Experimental results

[measured] NdRu2Ge2 (antiferromagnetic between 7 and 21 K): magnetic order = ferromagnetic
[measured] EuNi2As2: magnetic order = antiferromagnetic
[measured] LaCo2P2 (Co moments in ab plane): magnetic order = ferromagnetic
[measured] CrSb: magnetic order = antiferromagnetic
[measured] Zn0.934Co0.066O (film, epitaxial PLD film on (0001) sapphire): magnetic order = ferromagnetic
[measured] GdCu2 (spiral or helical, 4.2 K): magnetic order = antiferromagnetic
[measured] NdRu4As12: magnetic order = ferromagnetic
[measured] GdBa2Cu3O6.5 (Gd moments, ferromagnetic coupling along c): magnetic order = antiferromagnetic
[measured] Gd24Fe76: magnetic order = ferrimagnetic
[measured] NpPd2Ge2 (I4/mmm, ThCr2Si2 type): magnetic order = antiferromagnetic
[measured] Sm (rhombohedral): magnetic order = antiferromagnetic
[measured] CoPt (P4/mmm, film, L1_0): magnetic order = ferromagnetic
[measured] Er2Ru2O7 (Fd-3m, pyrochlore): magnetic order = antiferromagnetic
[measured] La(Fe0.94Co0.06)11.83Al1.17 (Fm-3c, NaZn13 type): magnetic order = ferromagnetic
[measured] CaV2O4 (Pnma, calcium ferrite type): magnetic order = antiferromagnetic
[measured] Mn (γ): magnetic order = antiferromagnetic
[measured] Cd0.2Co0.9Ti0.1Fe1.8O4 (Fd-3m, spinel): magnetic order = ferrimagnetic
[measured] Bi2Fe4O9 (mullite): magnetic order = antiferromagnetic
[measured] FeF3 (canted, weak ferromagnet): magnetic order = antiferromagnetic
[measured] MnAs (P63/mmc, NiAs type): magnetic order = ferromagnetic
[measured] FeOCl (bulk): magnetic order = antiferromagnetic
[measured] NaCrSe2 (ferromagnetic layers stacked antiparallel): magnetic order = antiferromagnetic
[measured] Fe80P13C7 (amorphous, liquid-quenched alloy, ferromagnetic at room temperature): magnetic order = ferromagnetic
[measured] Cs2Mn3LiF12 (R-3): magnetic order = antiferromagnetic
[measured] Y2Fe10.5Mn3.5B (P42/mnm, 8 K): magnetic order = ferromagnetic
[measured] CaMnO3 (G type): magnetic order = antiferromagnetic
[measured] Mn2N: magnetic order = antiferromagnetic
[measured] EuSe (Fm-3m, NaCl type, AF-II below 1.8 K; ferrimagnetic and AF-IIA phases at higher temperature): magnetic order = antiferromagnetic
[measured] Fe3Al (Fm-3m, DO3, atomically ordered): magnetic order = ferromagnetic
[measured] CeRu2Si1.7Ge0.3 (I4/mmm, ThCr2Si2 type): magnetic order = antiferromagnetic
[measured] Fe0.7137Al0.2863: magnetic order = ferromagnetic
[measured] DyBa2Cu3O6.9 (rare-earth sublattice, superconducting, oxygen content approximate): magnetic order = antiferromagnetic